hexavanadium tridecaoxide
Band-gap energy: 0.12 eV

In(PO₃)₃
Band-gap energy: 5.6 eV